{"formula": "Ca2(HPO4)(SO4)(H2O)4 (ardealite)", "source": "experimental", "monoclinic angle β [°]": 117.3}
{"formula": "Ca6Cu3(SO4)3(OH)12(H2O)2 (vonbezingite)", "source": "experimental", "monoclinic angle β [°]": 108.7}
{"formula": "Na2CO3 (β, 703 K)", "source": "experimental", "monoclinic angle β [°]": 96.06}
{"formula": "PbSiO3 (alamosite)", "source": "experimental", "monoclinic angle β [°]": 113.12}
{"formula": "Co2Al9 (monoclinic)", "source": "experimental", "monoclinic angle β [°]": 94.76}
{"formula": "Na3AlF6 (powder, monoclinic, precipitated at Na:Al:F = 3:1:10)", "source": "experimental", "monoclinic angle β [°]": 90.186}
{"formula": "MnO(OH) (manganite)", "source": "experimental", "monoclinic angle β [°]": 90}
{"formula": "KLaGeS4 (monoclinic, 115 K)", "source": "experimental", "monoclinic angle β [°]": 107.57}
{"formula": "LiMnO2 (monoclinic)", "source": "experimental", "monoclinic angle β [°]": 116}
{"formula": "Rb2Mo3O10 (K2Mo3O10 type)", "source": "experimental", "monoclinic angle β [°]": 99}
{"formula": "Ni3Cl2.1(OH)3.9(H2O)4 (powder)", "source": "experimental", "monoclinic angle β [°]": 101.48}
{"formula": "Dy5S7 (monoclinic, acute-angle setting)", "source": "experimental", "monoclinic angle β [°]": 74}
{"formula": "KB3H6O8 (163 K)", "source": "experimental", "monoclinic angle β [°]": 104.44}
{"formula": "Pd7Se2 (twinned crystals)", "source": "experimental", "monoclinic angle β [°]": 86.5}
{"formula": "Mg3(PO4)2B2O3(H2O)8 (lüneburgite)", "source": "experimental", "monoclinic angle β [°]": 97.4}
{"formula": "FeSbTe (arsenopyrite type, 298 K)", "source": "experimental", "monoclinic angle β [°]": 113.8}
{"formula": "AgNbO3 (perovskite)", "source": "experimental", "monoclinic angle β [°]": 90.57}
{"formula": "La3Si8O4N11", "source": "experimental", "monoclinic angle β [°]": 114.85}
{"formula": "Al(OH)3 (gibbsite)", "source": "experimental", "monoclinic angle β [°]": 94.5}
{"formula": "BaCu3(OH)2(VO4)2 (vésignéite)", "source": "experimental", "monoclinic angle β [°]": 116.42}
{"formula": "KInP2S7", "source": "experimental", "monoclinic angle β [°]": 98.906}
{"formula": "(NH4)9.89Na0.45Al9.92Si26.08O71.96(H2O)18.2 (phillipsite)", "source": "experimental", "monoclinic angle β [°]": 125.02}
{"formula": "MnSiO3 (clinopyroxene)", "source": "experimental", "monoclinic angle β [°]": 108.22}
{"formula": "AmCl3(H2O)6 (monoclinic hexahydrate)", "source": "experimental", "monoclinic angle β [°]": 93.61}